{"formula": "MgO (fcc, 1773 K)", "source": "lab-measured", "unit cell": "a = 4.306 Å"}
{"formula": "Ni(NH3)6(SO3F)2 (Fm-3m, K2PtCl6 type (J1_1))", "source": "lab-measured", "unit cell": "a = 11.48 Å"}
{"formula": "Tb2O2SO4 (powder, orthorhombic)", "source": "lab-measured", "unit cell": "c = 12.88 Å"}
{"formula": "TmTe (Fm-3m, rocksalt)", "source": "lab-measured", "unit cell": "a = 6.354 Å"}
{"formula": "BaAl (hexagonal)", "source": "lab-measured", "unit cell": "a = 6.01 Å, c = 17.78 Å"}
{"formula": "Ti0.9725Ag0.0275 (P63/mmc, α (cph, A3), commercial-purity titanium, interstitials possible)", "source": "lab-measured", "unit cell": "a = 2.945 Å, c = 4.692 Å"}
{"formula": "Cu5FeS4 (bornite, low-temperature form)", "source": "lab-measured", "unit cell": "a = 10.95 Å, b = 21.862 Å, c = 10.95 Å"}
{"formula": "Ni0.493Ti0.234Fe2.273O4 (Fd-3m, polycrystal, spinel, 298 K)", "source": "lab-measured", "unit cell": "a = 8.387 Å"}
{"formula": "Ba2YIrO6 (Fm-3m)", "source": "lab-measured", "unit cell": "a = 8.35 Å"}
{"formula": "Ca4In2N (tetragonal)", "source": "lab-measured", "unit cell": "a = 4.915 Å"}
{"formula": "Mn2.1Mg0.3Al0.6O4 (I41/amd, tetragonal spinel, along a)", "source": "lab-measured", "unit cell": "a = 5.74 Å"}
{"formula": "Ho (P63/mmc, hcp, 298 K)", "source": "lab-measured", "unit cell": "a = 3.58 Å, c = 5.627 Å"}
{"formula": "Zr2Ni (I4/mcm)", "source": "lab-measured", "unit cell": "a = 6.477 Å, c = 5.241 Å"}
{"formula": "Mg (hcp, 298 K)", "source": "lab-measured", "unit cell": "a = 3.209 Å, c = 5.211 Å"}
{"formula": "MgBr2 (P-3m1, CdI2 type (C6))", "source": "lab-measured", "unit cell": "a = 3.83 Å, c = 6.27 Å"}
{"formula": "U (orthorhombic)", "source": "lab-measured", "unit cell": "a = 2.853 Å, b = 5.865 Å, c = 4.954 Å"}
{"formula": "CsNiBr3 (hexagonal, cell with c = 6.24 A)", "source": "lab-measured", "unit cell": "a = 7.5 Å"}
{"formula": "Sb2O3 (valentinite)", "source": "lab-measured", "unit cell": "a = 4.911 Å, b = 12.464 Å, c = 5.412 Å"}
{"formula": "SnAs (Fm-3m, B1)", "source": "lab-measured", "unit cell": "a = 5.716 Å"}
{"formula": "TiN (Fm-3m, B1)", "source": "lab-measured", "unit cell": "a = 4.25 Å"}
{"formula": "Al2(UO2)3(PO4)2(OH)6(H2O)10 (phuralumite, monoclinic)", "source": "lab-measured", "unit cell": "c = 9.38 Å"}
{"formula": "CdSb (orthorhombic)", "source": "lab-measured", "unit cell": "a = 6.471 Å, b = 8.253 Å, c = 8.526 Å"}
{"formula": "Pr (α, 293 K)", "source": "lab-measured", "unit cell": "a = 3.669 Å"}
{"formula": "Mn2SiO4 (tephroite)", "source": "lab-measured", "unit cell": "a = 4.878 Å, b = 10.56 Å, c = 6.226 Å"}